Values from experiment

composition & method & Debye temperature [K] \\
\hline
KCl (from high-temperature sound velocities, elastic, 850 K) & experiment & 192 \\
NaI & experiment & 164 \\
Cr (low-temperature limit, calorimetric) & experiment & 610 \\
Ge (calorimetric, 0 K) & experiment & 378 \\
Cu (from specific heat at half the Dulong-Petit value, calorimetric) & experiment & 315 \\
Tl (chosen to fit specific heat at 100-300 K, calorimetric, 100 to 300 K) & experiment & 96 \\
Ar (solid, approximate value) & experiment & 85 \\
NaBr (measured at about half the Debye temperature) & experiment & 225 \\
Ni (from low-temperature T^3 heat capacity, calorimetric) & experiment & 440 \\
La (Debye fit where heat capacity is half the Dulong-Petit value, calorimetric) & experiment & 132 \\
Sr8Zn8Ge38 (powder, clathrate, diffraction) & experiment & 270 \\
Mn (0 K) & experiment & 418 \\
Dy (from heat capacity near T = half theta, calorimetric) & experiment & 155 \\
Ti0.95Al0.05 (α, calorimetric) & experiment & 427 \\
Pb (fcc, at T near the Debye temperature, diffraction) & experiment & 76 \\
NiSe2 (measured at about half the Debye temperature) & experiment & 297 \\